{"formula": "NaCl (self-diffusion, 22Na tracer, very pure crystal, for Na, 779 K)", "source": "experimental", "diffusion coefficient [cm²/s]": 1.45e-11}
{"formula": "GaAs (Si-doped, n-type, 3e18 cm-3 electrons as grown, for Ga, 1073 K)", "source": "experimental", "diffusion coefficient [cm²/s]": 9.86e-16}
{"formula": "Mg (P63/mmc, hcp, for Mg, 824 K)", "source": "experimental", "diffusion coefficient [cm²/s]": 3.6e-09}
{"formula": "In0.81Al0.19As (for Zn, 803 K)", "source": "experimental", "diffusion coefficient [cm²/s]": 1.33e-12}
{"formula": "Li0.436Ga0.564 (β, 43.6 at.% Li, Li-poor, for Li, 298 K)", "source": "experimental", "diffusion coefficient [cm²/s]": 2.4e-07}
{"formula": "Ag0.9738Sn0.0262 (polycrystal, for Ag, 946 K)", "source": "experimental", "diffusion coefficient [cm²/s]": 5.4e-11}
{"formula": "AgI (α, for Ag, 573 K)", "source": "experimental", "diffusion coefficient [cm²/s]": 2e-05}
{"formula": "AgBr (for Ag, 573 K)", "source": "experimental", "diffusion coefficient [cm²/s]": 1.02e-07}